Laboratory data

Cr by measurement -> pressure derivative of the bulk modulus 5.2